formula, source, Néel temperature [K]
PrBa2Cu3O6.9 (Pr sublattice ordering), experimental, 17
CsMnI3 (upper of two transitions), experimental, 11.42
La2Cu3(NO3)12(H2O)24, experimental, 0.089
Tm3Al2 (metamagnetic below this temperature), experimental, 3
MnCO3, experimental, 32.5
"Pd3Mn (tetragonal Al3Zr type, ordered alloy, approximate, depends on degree of order)", experimental, 195
K2FeF5(H2O) (approximate value), experimental, 1
"NdP (Fm-3m, NaCl type)", experimental, 11
"DyAu2In (Fm-3m, L2_1 (Heusler))", experimental, 6
TbH2.10, experimental, 40
Cs2CoCl4, experimental, 0.222
K2IrCl6 (Fm-3m), experimental, 3
YbFeO3 (rare-earth sublattice ordering only), experimental, 4.6
"HoMnO3 (Pnma, orthorhombic perovskite)", experimental, 42
RbFeCl3, experimental, 2.55
"DyFeO3 (perovskite, Fe sublattice ordering)", experimental, 645
"UNiSn (F-43m, MgAgAs type)", experimental, 43
K1.5Mn8O16 (hollandite (alpha-MnO2 type)), experimental, 52
"CoFeF5(H2O)2 (magnetic ordering temperature, printed as T_N)", experimental, 34.5
CoCl2 (ferromagnetic intralayer exchange), experimental, 24.71
Cu0.3Ni0.7O (approximate), experimental, 523
GdB6, experimental, 16.4
"SmPtSi (I41md, LaPtSi type)", experimental, 4
"GeCo2O4 (polycrystal, spinel)", experimental, 20.8